By experiment, one obtains for EuVO3 (orthorhombic) a unit cell of a = 5.362 Å, b = 5.599 Å, c = 7.651 Å. Measurements on SiI4 (cubic) yield a unit cell of a = 12.01 Å. Measurements on ZrC (Fm-3m, B1 (NaCl), MC_x) yield a unit cell of a = 4.698 Å. By experiment, one obtains for EuInO3 (orthorhombic) a unit cell of a = 5.567 Å, b = 5.835 Å, c = 8.078 Å. Measurements on BaTiSi3O9 (benitoite) yield a unit cell of a = 6.6 Å, c = 9.71 Å. Measurements on La0.743Fe2.74Co1.26Sb12 (Im-3, skutterudite) yield a unit cell of a = 9.097 Å. Measurements on MoSi2 (hexagonal CrSi2 type, 300 K) yield a unit cell of a = 4.596 Å, c = 6.55 Å. By experiment, one obtains for NiAs (P63/mmc, NiAs type) a unit cell of a = 3.619 Å, c = 5.035 Å. Measurements on Na2H2P2O7 yield a unit cell of a = 27.49 Å, b = 12.35 Å, c = 6.856 Å. Measurements on ThRu4B4 (I41/acd, LuRu4B4 type) yield a unit cell of a = 7.54 Å, c = 15.143 Å. Measurements on Li2ZnGeS4 (α, orthorhombic) yield a unit cell of a = 13.068 Å, b = 7.839 Å, c = 6.216 Å. By experiment, one obtains for Ta4C3 (hexagonal) a unit cell of a = 3.116 Å, c = 30 Å. By experiment, one obtains for CsNO3 (II (trigonal), 298 K) a unit cell of a = 10.95 Å, c = 7.716 Å. By experiment, one obtains for Gd2Sn2O7 (Fd-3m, pyrochlore) a unit cell of a = 10.46 Å. Measurements on Al(SO4)(OH)(H2O)3 (riotintoite) yield a unit cell of a = 5.6 Å, b = 7.45 Å, c = 7.671 Å. By experiment, one obtains for EuTiO3 (Pm-3m, perovskite) a unit cell of a = 3.897 Å. Measurements on K2EuSiSe5 (monoclinic, 171 K) yield a unit cell of a = 11.669 Å, b = 9.844 Å, c = 8.917 Å. By experiment, one obtains for InTaO4 (powder, monoclinic wolframite-type) a unit cell of a = 5.155 Å, b = 5.775 Å, c = 4.826 Å. Measurements on VNi3 (I4/mmm, D0_22) yield a unit cell of a = 3.54 Å, c = 7.22 Å. By experiment, one obtains for AlAs (cubic, 300 K) a unit cell of a = 5.661 Å. Measurements on GeS (orthorhombic) yield a unit cell of b = 3.64 Å, c = 4.3 Å. Measurements on SmFe11Ti (I4/mmm, ThMn12 type) yield a unit cell of a = 8.53 Å, c = 4.78 Å. Measurements on ZrB12 (cubic) yield a unit cell of a = 7.423 Å. By experiment, one obtains for GdVO3 (orthorhombic) a unit cell of a = 5.345 Å, b = 5.623 Å, c = 7.638 Å. Measurements on Pb6Sn2FeSb2S14 (potosiite) yield a unit cell of a = 5.915 Å, b = 5.938 Å, c = 17.239 Å. Measurements on RbSeH (B22) yield a unit cell of a = 5.39 Å, c = 10.45 Å. By experiment, one obtains for Fe3W3C (Fd-3m, cubic) a unit cell of a = 11.04 Å. Measurements on S4N4(AsF6)2SO2 yield a unit cell of a = 13.404 Å, b = 7.958 Å, c = 15.341 Å. By experiment, one obtains for Y (Im-3m, β, body-centered cubic, above 1478 °C) a unit cell of a = 4.1 Å. By experiment, one obtains for NH4I (CsCl type) a unit cell of a = 4.37 Å. By experiment, one obtains for Ba2Mo15Se19 (rhombohedral In2Mo15Se19 type) a unit cell of a = 9.88 Å, c = 57.6 Å. By experiment, one obtains for ZnSO4(H2O)6 (bianchite) a unit cell of b = 7.2 Å, c = 24.49 Å.